Researchers measured Er0.8Pr0.2 (polycrystal) and found that its Curie-Weiss temperature is 38.8 K.

Researchers measured Tb (P63/mmc, hcp, in the basal plane) and found that its Curie-Weiss temperature is 239 K.

When NdRhIn5 (tetragonal, along [001]) is measured, the Curie-Weiss temperature is 5.6 K.

When Nd2Sn2O7 (Fd-3m, pyrochlore) is measured, the Curie-Weiss temperature is -0.2 K.

When NiCrO4 (Cmcm, orthorhombic) is measured, the Curie-Weiss temperature is -105 K.

When YbFe4Al8 (I4/mmm, ThMn12 type) is measured, the Curie-Weiss temperature is 62 K.

Researchers measured ZnCr2O4 and found that its Curie-Weiss temperature is -388 K.

Researchers measured KMnF5 (powder, from 90-295 K data) and found that its Curie-Weiss temperature is 0 K.